Task: give the experimental result for Y (hexagonal, 293 K).
Answer: elastic constant C44 24 GPa

Q: What elastic constant C44 has been measured for Zn (hexagonal, adiabatic, 500 K)?
A: 33 GPa.

Q: What elastic constant C44 has been measured for SiO2 (stishovite, 298 K)?
A: 252 GPa.

Q: What elastic constant C44 has been measured for NaI (Fm-3m, NaCl type, 298 K)?
A: 7.3 GPa.

Task: give the experimental result for Sr0.5Ba0.5Nb2O6 (tetragonal (4mm)).
Answer: elastic constant C44 66 GPa

Q: What elastic constant C44 has been measured for ZnSe (cubic, 300 K)?
A: 40 GPa.

Task: give the experimental result for Fe (Im-3m, bcc).
Answer: elastic constant C44 120 GPa

Task: give the experimental result for FeCr2O4 (chromite, 298 K).
Answer: elastic constant C44 117 GPa

Task: give the experimental result for Cu (fcc, listed beside 0 K calculations).
Answer: elastic constant C44 76 GPa

Q: What elastic constant C44 has been measured for La1.86Sr0.14CuO4 (297 K)?
A: 67 GPa.

Task: give the experimental result for CdS (hexagonal, class 6mm).
Answer: elastic constant C44 15 GPa

Q: What elastic constant C44 has been measured for SrTiO3 (cubic, adiabatic, 298 K)?
A: 122 GPa.

Q: What elastic constant C44 has been measured for Zr (P63/mmc, hcp, 673 K)?
A: 27 GPa.

Task: give the experimental result for V (cubic, 200 K).
Answer: elastic constant C44 44 GPa

Q: What elastic constant C44 has been measured for Cr?
A: 103 GPa.

Q: What elastic constant C44 has been measured for SrTiO3 (cubic)?
A: 123 GPa.